Laboratory data

- Lu2O3: standard entropy (measured) 26 cal/(mol K)
- Al2Si2O7 (metakaolinite, 298 K): standard entropy (measured) 33 cal/(mol K)
- Ce2O3 (La2O3 type, 298 K): standard entropy (measured) 36 cal/(mol K)
- SiO2 (α-cristobalite, 298 K): standard entropy (measured) 10 cal/(mol K)
- ScCl3 (298 K): standard entropy (measured) 30 cal/(mol K)
- MnCl2 (R-3m, scacchite, 298.15 K): standard entropy (measured) 28 cal/(mol K)
- CoCl2(H2O)6 (298.15 K): standard entropy (measured) 82 cal/(mol K)
- ThC1.93 (monoclinic, 298.15 K): standard entropy (measured) 16 cal/(mol K)
- Co(OH)2 (pink form, 298 K): standard entropy (measured) 19 cal/(mol K)
- C (diamond, 298 K): standard entropy (measured) 0.58 cal/(mol K)
- Ti3O5 (298 K): standard entropy (measured) 31 cal/(mol K)
- NaV6O15 (298 K): standard entropy (measured) 103 cal/(mol K)